Laboratory data

## Ce1.5Nd1.5Al (polycrystal)
Experimental results
magnetic order: ferromagnetic

## ErNiC2
Experimental results
magnetic order: antiferromagnetic

## Ni3Mn (Pm-3m, Cu3Au type, perfectly ordered)
Experimental results
magnetic order: ferromagnetic

## CeOs2Al10
Experimental results
magnetic order: antiferromagnetic

## MnHg (tetragonally distorted CsCl type)
Experimental results
magnetic order: antiferromagnetic

## NiMnF6
Experimental results
magnetic order: ferromagnetic

## MnF2 (P42/mnm, rutile, easy axis along c)
Experimental results
magnetic order: antiferromagnetic

## Co0.779Gd0.221 (amorphous)
Experimental results
magnetic order: ferrimagnetic